Measured properties

compound	linear thermal expansion coefficient (measured) [10⁻⁶/K]
SiO2 (tridymite, mean linear coefficient, 1173 to 1773 K)	-4.3
Zr (298 K)	5.5
C (diamond)	0.9
Eu (bcc)	35
U (298.15 K)	13.4
Cu0.706Zn0.294 (polycrystal, nominal 70Cu-30Zn brass, taken as weight percent, approximate, 298 K)	18.8
SiO2 (amorphous, 220 K)	0.23
Li2Al2Si3O10 (polycrystal, 293 to 673 K)	-1.9
ThO2 (273 to 1400 K)	9.53
Se (298 K)	48.7
Ga2TiO5 (pseudobrookite, Cmcm setting, along a, 293 to 793 K)	-2.6
NaAlSi3O8 (albite, along normal to (010), 293 to 773 K)	4.4
MgO (mean value)	13.5
Ni (commercial purity, >99%, 296 K)	13.3
Cd (293 K)	28.8
Mo (annealed, mean over range, 293 to 1273 K)	6.5
Zn2SiO4 (R-3, willemite, in the basal plane, 300 K)	0.15
GaSb (polycrystal, 337 K)	6.55
Cu (313 K)	16.78
AgCuSe (orthorhombic, along b, 295 to 473 K)	120.88
ZrW2O8 (cubic, average across the 428 K structural transition, 298 to 873 K)	-5.605
Fe (α, 293 to 373 K)	11.5
Al2O3 (R-3c, α, mean to high temperature, along a)	8.2
Al (mean up to 100 C)	24
Lu3Al5O12 (100 K)	2.46
Al2O3 (ceramic, 99.5% alumina, 298 to 1273 K)	8.3
FeO (373 to 873 K)	12.6
Mg3Al2Si3O12 (pyrope, 298 K)	8.2
Al2O3 (ceramic, 99.9% pure, fine-grained)	7.7
MgAl2O4 (spinel, 313 K)	5.93
Cr3C2 (298 to 773 K)	9.95
Ti3O5	8.1